Au (for Au, 1031 to 1333 K) by measurement -> activation energy of diffusion 174 kJ/mol
Co0.524Ga0.476 (polycrystal, for Co, 1256 to 1386 K) by measurement -> activation energy of diffusion 310.7 kJ/mol
Ti (for C, 1373 to 1673 K) by measurement -> activation energy of diffusion 83.7 kJ/mol
Fe (α, chemical diffusion, dilute solute, for C, 313 to 623 K) by measurement -> activation energy of diffusion 80.2 kJ/mol
Zr0.968Nb0.032 (for Nb, 1173 to 1473 K) by measurement -> activation energy of diffusion 128.1 kJ/mol
Pb (for Cu, 498 to 598 K) by measurement -> activation energy of diffusion 33.6 kJ/mol
CsCl (for Cl) by measurement -> activation energy of diffusion 122 kJ/mol
Fe (Fm-3m, polycrystal, γ, for Pd, 1373 to 1573 K) by measurement -> activation energy of diffusion 280.9 kJ/mol
Mo (Im-3m, bcc, for N) by measurement -> activation energy of diffusion 108.8 kJ/mol
Fe (bcc, for N) by measurement -> activation energy of diffusion 73.99 kJ/mol
ZrSiO4 (I41/amd, zircon, 4He, natural, radiation dose 1.5e18 alpha/g, for He, along c) by measurement -> activation energy of diffusion 162 kJ/mol
SiO2 (amorphous, vitreous silica, neon-20, for Ne, 713 to 1258 K) by measurement -> activation energy of diffusion 47.6 kJ/mol
Nb (first term of two-exponential fit, for Nb, 1354 to 2690 K) by measurement -> activation energy of diffusion 354 kJ/mol
Al0.506Zn0.494 (for Zn, 633 to 713 K) by measurement -> activation energy of diffusion 92 kJ/mol
Ni0.879Cu0.121 (for Ni, 1327 to 1633 K) by measurement -> activation energy of diffusion 313.6 kJ/mol
Zr (polycrystal, β, low-energy term of two-exponential fit, for Zr, 1173 to 2023 K) by measurement -> activation energy of diffusion 115.97 kJ/mol